Task: give the experimental result for KCr(SO4)2(H2O)12 (298 K).
Answer: formation enthalpy -5777.3 kJ/mol

Task: give the experimental result for FeO(OH) (α, goethite, 298 K).
Answer: formation enthalpy -562.6 kJ/mol

Task: give the experimental result for NaI(H2O)2 (298 K).
Answer: formation enthalpy -883.2 kJ/mol

Task: give the experimental result for KO2 (tetragonal, 298 K).
Answer: formation enthalpy -284.5 kJ/mol

Q: What formation enthalpy has been measured for Na2S (298 K)?
A: -389.1 kJ/mol.

Task: give the experimental result for CrCl3(H2O)6 (R-3c, [Cr(H2O)6]Cl3 isomer, 298 K).
Answer: formation enthalpy -2420 kJ/mol

Task: give the experimental result for Ag2Ga20S31 (298 K).
Answer: formation enthalpy -5169 kJ/mol

Q: What formation enthalpy has been measured for V2O3 (hexagonal, 298 K)?
A: -1218.8 kJ/mol.

Q: What formation enthalpy has been measured for Sb2O5 (cubic, 298 K)?
A: -1007.5 kJ/mol.

Task: give the experimental result for Ca5Si6O17(H2O)5 (298 K).
Answer: formation enthalpy -10392 kJ/mol

Q: What formation enthalpy has been measured for TiO (298 K)?
A: -542.9 kJ/mol.

Task: give the experimental result for Tl2WO4 (298 K).
Answer: formation enthalpy -1159 kJ/mol

Q: What formation enthalpy has been measured for GaSb (298 K)?
A: -41.8 kJ/mol.

Task: give the experimental result for Li2B4O7.
Answer: formation enthalpy -3363.9 kJ/mol

Q: What formation enthalpy has been measured for PI3 (hexagonal, 298 K)?
A: -46 kJ/mol.

Task: give the experimental result for CaC2 (I4/mmm, C11, 298 K).
Answer: formation enthalpy -59.8 kJ/mol

Task: give the experimental result for CuSO4(H2O)3 (298 K).
Answer: formation enthalpy -1681 kJ/mol

Task: give the experimental result for Ca2B2O5 (P21/c, 298 K).
Answer: formation enthalpy -2734.4 kJ/mol

Q: What formation enthalpy has been measured for Y2O3 (298 K)?
A: -1907 kJ/mol.

Task: give the experimental result for MgSiO3 (enstatite (monoclinic), 298 K).
Answer: formation enthalpy -1545 kJ/mol

Task: give the experimental result for Li3Bi.
Answer: formation enthalpy -234 kJ/mol

Task: give the experimental result for CdF2 (Fm-3m, fluorite (C1), 298 K).
Answer: formation enthalpy -689.7 kJ/mol

Task: give the experimental result for ZrSiO4 (I41/amd, zircon, 298 K).
Answer: formation enthalpy -2035.5 kJ/mol

Q: What formation enthalpy has been measured for MgH2 (P42/mnm, α, rutile)?
A: -73.2 kJ/mol.

Q: What formation enthalpy has been measured for SrSO4 (298 K)?
A: -1444 kJ/mol.

Q: What formation enthalpy has been measured for Ni3Si2 (298 K)?
A: -232.3 kJ/mol.

Task: give the experimental result for Mn3C.
Answer: formation enthalpy -15.07 kJ/mol

Task: give the experimental result for WBr2O.
Answer: formation enthalpy -557.3 kJ/mol

Q: What formation enthalpy has been measured for SnO2 (298 K)?
A: -577.6 kJ/mol.

Task: give the experimental result for In2O3 (Sc2O3 type, 298 K).
Answer: formation enthalpy -926.8 kJ/mol

Q: What formation enthalpy has been measured for LiClO4?
A: -368.6 kJ/mol.

Q: What formation enthalpy has been measured for SiO2 (β cristobalite, 298 K)?
A: -906 kJ/mol.